compound, source, hyperfine field [T]
"FeOOH (Pnma, goethite (α), well crystallized, for Fe, 298 K)", measured, 38.2
"FeH (ε' (dhcp), hexagonal (h) site, for Fe, 4.2 K)", measured, 33.8
"NdFe12B6 (18g site, metastable phase in multiphase sample, for Fe, 20 K)", measured, 16.9
"NdCo12B6 (18h site, doped with 0.5 wt% 57Fe, for Fe, 4.2 K)", measured, 15.3
"GdCr4Al8 (I4/mmm, ThMn12 type, for Gd)", measured, 17.2
"GdCo12B6 (high-field line, Co in domains, for Co, 4.2 K)", measured, 7.52
"NdNiAl4 (Cmcm, YNiAl4 type, at dilute 144Pm impurity nuclei, millikelvin range, for Pm)", measured, 50
"Gd3Fe5O12 (Ia-3d, polycrystal, garnet, octahedral a site, for Fe, 298 K)", measured, 49.2
"Y2Co17 (rhombohedral, for Y, 4.2 K)", measured, 8.9
"RbFeF3 (powder, tetragonal distorted perovskite, antiferromagnetic state, for Fe, 88 K)", measured, 15.3
"Mg0.5Zn0.5Fe2O4 (spinel, B-site, approximate, for Fe, 77 K)", measured, 48.5
"Mn0.5Mg0.5Fe2O4 (polycrystal, smaller-field, weaker of two overlapping sextets; approximate composition, for Fe, 293 K)", measured, 44
Eu (for Eu), measured, 26.5
"GdFe5Al7 (I4/mmm, ThMn12 type, for Gd)", measured, 27.7
"LuFe11Ti (I4/mmm, ThMn12 type, average over Fe sites, extrapolated from higher temperatures, for Fe, 4.2 K)", measured, 25.8
"Ca0.5La0.5FeO2.618 (powder, perovskite, tetrahedral Fe3+, S=5/2, 17% component, for Fe)", measured, 44.2
"FeNi (P4/mmm, L1_0, ordered equiatomic alloy, meteorite sample, for Fe, 298 K)", measured, 28.5
"FeSn1.95Sb0.05 (for Fe, 300 K)", measured, 10.68
"Pt0.3Fe0.7 (for Pt, 29 K)", measured, 124
"Fe (dilute 175Hf impurity implanted in Fe host; field sign negative, for Hf)", measured, 73.6
"Fe3P (powder, tetragonal, subspectrum SS5, ball-milled nanocrystalline multiphase powder, for Fe)", measured, 27.2
"BiFeO3 (rhombohedrally distorted perovskite, octahedral site 2 of two-sextet fit, for Fe, 298 K)", measured, 49.8
"Fe2.67O4 (powder, maghemite, tetrahedral A site, for Fe, 20 K)", measured, 51
"Li0.5Mg0.08Cr1.25Fe1.197O4 (ceramic, spinel, octahedral B site, for Fe, 77 K)", measured, 50.3
"Eu0.7Y0.3MnO3 (Eu3+ site, induced field, approximate, extrapolated to 0 K, for Eu)", measured, 4
"Fe3O4 (magnetite, octahedral site, average valence 2.5, for Fe, 298 K)", measured, 46
"Nd5Fe2B6 (rhombohedral, 6c site, for Fe, 5 K)", measured, 2.4
"Co0.993Au0.007 (isolated Au impurity in ferromagnetic Co, for Au, 11 K)", measured, 86
"Y3Fe5O12 (garnet, tetrahedral Fe3+ site, for Fe)", measured, 39
"Fe (dilute impurity in iron host, for Os)", measured, 109
"Fe3O4 (magnetite, tetrahedral Fe(III) site, for Fe, 140 K)", measured, 50.2
"Fe8O8(OH)6SO4 (powder, schwertmannite, maximum probability, other of two sextet distributions, for Fe, 4.2 K)", measured, 45